Reported measurements

Measurements on Mn (enthalpy of atomization at 298 K, 298 K) yield a cohesive energy of 279 kJ/mol.
Measurements on Hf (enthalpy of atomization at 298.15 K, 298.15 K) yield a cohesive energy of 619.2 kJ/mol.
Measurements on Mg (heat of sublimation at 0 K, 0 K) yield a cohesive energy of 146 kJ/mol.
By experiment, one obtains for Mg (standard enthalpy of atomization at 298 K, 298 K) a cohesive energy of 148 kJ/mol.
Measurements on La (atomisation enthalpy) yield a cohesive energy of 431 kJ/mol.
By experiment, one obtains for Os (sublimation enthalpy to atoms at 298 K, 298 K) a cohesive energy of 787 kJ/mol.
By experiment, one obtains for C (α-graphite, sublimation enthalpy to monatomic gas) a cohesive energy of 715 kJ/mol.
By experiment, one obtains for Tm (enthalpy of atomization at room temperature, 298 K) a cohesive energy of 232 kJ/mol.